Values from experiment

composition	melting point (measured) [°C]
Cr2O3 (α-Al2O3 structure, approximate)	2440
SrAl12O19 (P63/mmc, hexagonal)	1790
Na2HPO4(H2O)12	40
ZnGa2Te4 (incongruent)	880
CuI	606
SnTe3O8 (cubic, incongruent)	878
NpF6	55
BaTiSi2O7	1250
Au (gold fixed point of the International Temperature Scale)	1060
Mn	1230
K4As2O7	996
La2Pb4O7 (congruent)	1220